Reported measurements

In the laboratory, Tl shows a melting point of 576.3 K. According to lab measurements, Tl2O has a melting point of 852.15 K. According to lab measurements, Cs has a melting point of 302.6 K. According to lab measurements, N (β, hexagonal) has a melting point of 63.3 K. According to lab measurements, PH3 has a melting point of 140.65 K. According to lab measurements, CrCl3 (marked uncertain) has a melting point of 1423 K. In the laboratory, BeAl6O10 shows a melting point of 2183 K. In the laboratory, PtSb (incongruent) shows a melting point of 1319 K. In the laboratory, PoBr2 shows a melting point of 543.15 K. According to lab measurements, Al2O3 has a melting point of 2316 K. According to lab measurements, CdSe has a melting point of 1530 K. According to lab measurements, O2 (solid) has a melting point of 54.36 K.